Experimental results

NdP5O14 | experimental | unit cell a = 8.767 Å, b = 8.995 Å, c = 13.033 Å
Gd3Si5 | experimental | unit cell a = 3.88 Å
Pb3In6.67S13 (monoclinic) | experimental | unit cell b = 13.763 Å
CsReO4 (orthorhombic H0_4) | experimental | unit cell a = 5.737 Å, b = 5.97 Å, c = 14.241 Å
B (II-tetragonal) | experimental | unit cell a = 10.12 Å, c = 14.14 Å
YPO4 (I41/amd, zircon) | experimental | unit cell a = 6.888 Å, c = 6.021 Å
UHg3 (hexagonal) | experimental | unit cell a = 3.327 Å, c = 4.888 Å
UPSe (P4/nmm, ZrSiS type) | experimental | unit cell a = 3.951 Å, c = 8.185 Å
(NH4)2Mg2(SO4)3 (P213, langbeinite) | experimental | unit cell a = 9.979 Å
Te (A8) | experimental | unit cell a = 4.45 Å, c = 5.91 Å
Li3InO3 (P-3c1) | experimental | unit cell a = 9.606 Å, c = 10.42 Å
Os2Ge3 (orthorhombic Ru2Ge3 type) | experimental | unit cell a = 11.511 Å
VFe (P42/mnm, D8b (sigma)) | experimental | unit cell a = 8.965 Å, c = 4.633 Å
RbPO2F2 (BaSO4 type) | experimental | unit cell a = 8.15 Å, b = 6.45 Å, c = 7.79 Å
Pt (Fm-3m, fcc, 298 K) | experimental | unit cell a = 3.923 Å
Cs3Rh(NO2)6 | experimental | unit cell a = 11.3 Å
Ti2Cd (I4/mmm, C11b) | experimental | unit cell a = 2.865 Å
Ru (P63/mmc, hcp, along c) | experimental | unit cell c = 4.282 Å
Ca(Er0.5Ta0.5)O3 (monoclinic) | experimental | unit cell a = 4.02 Å, b = 4.01 Å, c = 4.02 Å
PH3 (P213, cubic, frozen solid) | experimental | unit cell a = 6.31 Å
LuNi2B2C (I4/mmm, 298 K) | experimental | unit cell a = 3.463 Å
Tb3Ni19B10 (298 K) | experimental | unit cell a = 13.208 Å, b = 8.747 Å, c = 5.832 Å
CaCO3(H2O)6 (ikaite) | experimental | unit cell a = 8.79 Å, b = 8.31 Å, c = 11.02 Å
Y0.5La0.5Rh3B2 (P6/mmm, CeCo3B2 type) | experimental | unit cell a = 5.434 Å, c = 3.127 Å